Mg3(PO4)2 (at 589 nm, greatest principal value) by measurement -> refractive index 1.559
SiO2 (amorphous, at 656.3 nm, vitreous silica, fused rock crystal) by measurement -> refractive index 1.4565
Ba2TiSi2O8 (fresnoite) by measurement -> refractive index 1.775
Ge28Sb12Se60 (amorphous, at 3000 nm) by measurement -> refractive index 2.6277
InSb (F-43m, at 7000 nm, zinc blende, close to bandgap wavelength) by measurement -> refractive index 4.2
Cs2Pu(NO3)6 (at 589 nm, greatest principal value) by measurement -> refractive index 1.657
FeSiO3 (Pbca, at 589 nm, orthopyroxene, greatest principal value) by measurement -> refractive index 1.788
ZnO (P63mc, at 589 nm, zincite, natural mineral, contains Mn, along c) by measurement -> refractive index 2.029
Na3AlF6 (film, cryolite, evaporated film, representative value) by measurement -> refractive index 1.35
Y2O3 (median index) by measurement -> refractive index 1.92
MgO (at 435.8 nm) by measurement -> refractive index 1.755
NaF (mean index) by measurement -> refractive index 1.33